| formula | Schottky defect formation energy [eV], measured |
|---|---|
| LiF (Fm-3m, rocksalt) | 2.2 |